Reported measurements

Experiments find that Au0.7Pt0.3 (annealed above 1000 C and quenched) has a Vickers hardness of 120 kgf/mm².
Experiments find that Mo0.185Ta0.815 (77 K) has a Vickers hardness of 436 kgf/mm².
Experiment gives Fe2SiO4 (Pnma, fayalite) a Vickers hardness of 820 kgf/mm².
Experiments find that Ni2B (load 0.05 kgf, 694 K) has a Vickers hardness of 374 kgf/mm².
Experiment gives Ti5Si3 (100 g load) a Vickers hardness of 986 kgf/mm².
Experiment gives PuRu2 (Fd-3m, Cu2Mg type) a Vickers hardness of 390 kgf/mm².
Experiment gives Mo0.407Ta0.593 (186 K) a Vickers hardness of 470 kgf/mm².
Experiments find that MgZn (423 K) has a Vickers hardness of 124 kgf/mm².